Reported measurements

ReCl4O by measurement -> melting point 29.3 °C